Experimental results

In the laboratory, WO3 (probably γ (monoclinic), tungsten lamp light, along b, 296 K) shows a refractive index of 2.4. In the laboratory, K2Fe(SO4)2(H2O)6 (at 589 nm, Tutton's salt, least principal value) shows a refractive index of 1.5. In the laboratory, Cu (film, at 650 nm) shows a refractive index of 0.14. In the laboratory, LiNbO3 (approximate, visible range, in the basal plane) shows a refractive index of 2.3. According to lab measurements, K3Cr(CN)6 (P21/c, at 589 nm, greatest principal value) has a refractive index of 1.5. According to lab measurements, H2O (at 589 nm, ice I, along c) has a refractive index of 1.3. According to lab measurements, CaB2O(OH)6(H2O)2 (P-1, at 589 nm, pentahydroborite, greatest principal value) has a refractive index of 1.5. According to lab measurements, (NH4)2PtCl4 (least principal value) has a refractive index of 1.6.